Values from experiment

By experiment, one obtains for SiO2 (amorphous, for H2O) an activation energy of diffusion of 11.3 kcal/mol.
By experiment, one obtains for ZrC (for C, 1923 to 2273 K) an activation energy of diffusion of 79 kcal/mol.
Measurements on NaAlSi3O8 (albite, Ab97-99 composition, for O, 623 to 1073 K) yield an activation energy of diffusion of 21.3 kcal/mol.
Measurements on Li (polycrystal, purity listed as 92.5%, for Ag, 338 to 434 K) yield an activation energy of diffusion of 12.83 kcal/mol.
Measurements on Na (Im-3m, polycrystal, bcc, for Na, 273 to 371 K) yield an activation energy of diffusion of 10.09 kcal/mol.
By experiment, one obtains for Fe0.764Al0.236 (polycrystal, for Fe) an activation energy of diffusion of 62.5 kcal/mol.
Measurements on KAlSi3O8 (microcline, for Sr, 1073 to 1143 K) yield an activation energy of diffusion of 38.6 kcal/mol.
Measurements on Tl (P63/mmc, α, hcp, for Tl, along c, 422 to 500 K) yield an activation energy of diffusion of 22.9 kcal/mol.
By experiment, one obtains for Ti0.6V0.4 (polycrystal, for U, 1173 to 1673 K) an activation energy of diffusion of 49.4 kcal/mol.
Measurements on ZrN (Fm-3m, polycrystal, rock-salt, chemical diffusion, for N, 1473 to 1773 K) yield an activation energy of diffusion of 79.4 kcal/mol.
By experiment, one obtains for Ti (polycrystal, β, second of two Arrhenius terms, for Mo, 1173 to 1873 K) an activation energy of diffusion of 73 kcal/mol.
Measurements on Cu0.795Sn0.205 (polycrystal, δ, for Cu, 713 to 848 K) yield an activation energy of diffusion of 30.9 kcal/mol.
Measurements on AgMg (β, for Ag) yield an activation energy of diffusion of 45.1 kcal/mol.
By experiment, one obtains for Ag (for Au) an activation energy of diffusion of 48 kcal/mol.
By experiment, one obtains for CuZn (β-brass, effective value, ordered, long-range order 0.78-0.92, for Cu, 565 to 654 K) an activation energy of diffusion of 36.02 kcal/mol.
By experiment, one obtains for Ag0.9911Sb0.0089 (for Sb, 843 to 983 K) an activation energy of diffusion of 38.3 kcal/mol.
By experiment, one obtains for Fe (Fm-3m, γ, for Al) an activation energy of diffusion of 56 kcal/mol.
Measurements on Co0.938Ni0.062 (polycrystal, contains 0.1-0.2% Mg, for Co, 1483 to 1643 K) yield an activation energy of diffusion of 72.9 kcal/mol.
Measurements on Al2O3 (polycrystal, for Pu, 1473 to 1723 K) yield an activation energy of diffusion of 142.2 kcal/mol.
By experiment, one obtains for UO2 (single-crystal and polycrystal samples, for O) an activation energy of diffusion of 59.3 kcal/mol.
Measurements on Ni (for Cr) yield an activation energy of diffusion of 65.1 kcal/mol.
Measurements on Au0.51Cd0.49 (for Cd, 713 to 823 K) yield an activation energy of diffusion of 31.2 kcal/mol.
Measurements on Fe (Fm-3m, γ, for Fe, 1304 to 1593 K) yield an activation energy of diffusion of 67.8 kcal/mol.
By experiment, one obtains for Co0.891Ni0.109 (for Co, 1137 to 1321 K) an activation energy of diffusion of 67.1 kcal/mol.